MgFe2O4 (Fd-3m, spinel, varies with heat treatment, 0 K) by measurement -> saturation moment per atom 0.16 μB
NiFe2O4 (Fd-3m, spinel) by measurement -> saturation moment per atom 0.31 μB
Ni0.98Al0.02 by measurement -> saturation moment per atom 0.54 μB
Y2Fe14B by measurement -> saturation moment per atom 1.7 μB
Sn0.95Fe0.05O2 (film, dilute magnetic oxide film, printed per 3d dopant ion) by measurement -> saturation moment per atom 0.03 μB
FeCo (ordered alloy) by measurement -> saturation moment per atom 2.4 μB
Pr2Fe17C2.5 (R-3m, Th2Zn17 type, C content approximate, 4.2 K) by measurement -> saturation moment per atom 1.6 μB
CrTe (P63/mmc, NiAs type, possibly lowered by interstitials or spiral order) by measurement -> saturation moment per atom 1.2 μB
Co0.6Zn0.4Fe2O4 (extrapolated to 0 K and infinite field, 0 K) by measurement -> saturation moment per atom 0.86 μB
PtMnSn (F-43m, C1b) by measurement -> saturation moment per atom 1.2 μB
Ni0.981Mo0.019 by measurement -> saturation moment per atom 0.51 μB
MgFe2O4 (Fd-3m, powder, spinel, at 10 kOe, ignited at 1000 C, Fe/Mg 1.954, 4.2 K) by measurement -> saturation moment per atom 0.2 μB
Ni0.78Fe0.22 (Fm-3m, powder, fcc, from room-temperature magnetisation, 293 K) by measurement -> saturation moment per atom 1 μB
EuO (Fm-3m, rock salt, low-temperature limit) by measurement -> saturation moment per atom 3.5 μB
Gd2Fe14B (at 1 T, 4.2 K) by measurement -> saturation moment per atom 1.1 μB
YCo5 (crystalline compound, 4.2 K) by measurement -> saturation moment per atom 1.2 μB
Ba5.4Mg1.3Zn0.7Ti2.9Fe11.7O31 (18H, extrapolated to infinite field and 0 K, 0 K) by measurement -> saturation moment per atom 0.24 μB
TbFeAl (P63/mmc, MgZn2 type) by measurement -> saturation moment per atom 2.1 μB
CrTe (P63/mmc, B8_1 (NiAs type), given as 2S) by measurement -> saturation moment per atom 1.4 μB
Y3Fe62B14 (amorphous, mean per Fe, 4.2 K) by measurement -> saturation moment per atom 1.6 μB
Zn0.6Ge0.4Ni0.8Fe1.2O4 (spinel, 77 K) by measurement -> saturation moment per atom 0.4 μB
CuCr2O4 (measured at 10 kOe, 4.2 K) by measurement -> saturation moment per atom 0.1 μB
MnSb (absolute saturation, 0 K) by measurement -> saturation moment per atom 1.8 μB
GdCo11.5Fe0.5B6 (R-3m, at 10 T, 17 K) by measurement -> saturation moment per atom 0.068 μB